Pb (bulk solid self-diffusion, for Pb) was studied experimentally, and its activation energy of diffusion equals 1.1 eV.

As measured, Ni (fcc, substitutional He, dissociation mechanism, for He) is found to have an activation energy of diffusion of 1.9 eV.

Zn (for Zn, along c, 608 to 686 K) was studied experimentally, and its activation energy of diffusion equals 0.88 eV.

KCl (for Au) was studied experimentally, and its activation energy of diffusion equals 1.3 eV.

Al (wrought Al, for Si, 723 to 873 K) was studied experimentally, and its activation energy of diffusion equals 1.4 eV.

Cu (for D, 673 to 923 K) was studied experimentally, and its activation energy of diffusion equals 0.39 eV.

As measured, Si (in dry O2 ambient, oxidizing, for P, 1373 to 1573 K) is found to have an activation energy of diffusion of 3.7 eV.

Zr0.85Ca0.15O1.85 (fluorite, for O) was studied experimentally, and its activation energy of diffusion equals 1.2 eV.

ZnO (for Zn) was studied experimentally, and its activation energy of diffusion equals 3.9 eV.

As measured, Ag (for Au) is found to have an activation energy of diffusion of 2.1 eV.

Ag0.56Au0.44 (for Ag) was studied experimentally, and its activation energy of diffusion equals 1.9 eV.

GaAs (for Li) was studied experimentally, and its activation energy of diffusion equals 1 eV.

As measured, Si (substitutional carbon, for C) is found to have an activation energy of diffusion of 2.9 eV.

As measured, KCl (Tl from vapor-solid interface, for Tl) is found to have an activation energy of diffusion of 1.1 eV.

YH2 (fcc dihydride, approximate value, x about 2, falls steeply with H content, for H) was studied experimentally, and its activation energy of diffusion equals 0.4 eV.

Zn (P63/mmc, hcp, for Zn, in the basal plane, 513 to 683 K) was studied experimentally, and its activation energy of diffusion equals 1.1 eV.